- C (Fd-3m, at 2500 nm, diamond): refractive index (experimental) 2.382
- CaB2O2(OH)4 (at 589 nm, least principal value): refractive index (experimental) 1.585
- NH4Sc(SO4)2 (at 589 nm, least principal value): refractive index (experimental) 1.56
- Ba5(PO4)3Cl (P63/m, at 589 nm, alforsite, natural mineral, about 20% of Ba replaced by Ca and Sr, in the basal plane): refractive index (experimental) 1.696
- LiNbO3 (n0): refractive index (experimental) 2.286
- Ca2B6O11(H2O)5 (at 656 nm, colemanite, least principal value): refractive index (experimental) 1.5835
- Nd2O3 (film, at 550 nm, substrate at 300 C): refractive index (experimental) 2
- YAlO3 (perovskite, Ce-doped scintillator, emission peak 370 nm): refractive index (experimental) 1.95